Experimental results

Experiment gives Pb7Ca2Al12Si36O99(H2O)32 (Amm2, at 589 nm, maricopaite, greatest principal value) a refractive index of 1.59. Experiments find that Ca5(PO4)3F (at 589 nm, fluorapatite, in the basal plane) has a refractive index of 1.6461. Experiments find that Cs4Th(NCS)8(H2O)2 (P21/c, at 589 nm, monoclinic, least principal value) has a refractive index of 1.668. Experiments find that YAlO3 (at 589 nm, orthorhombic, greatest principal value) has a refractive index of 1.955.